Experimental results

Researchers measured MgHPO4(H2O)3 (at 589 nm, newberyite, greatest principal value, 298 K) and found that its refractive index is 1.533.